Reported measurements

As measured, CdS (greenockite, constant electric field, 298 K) is found to have an elastic constant C12 of 50.4 GPa.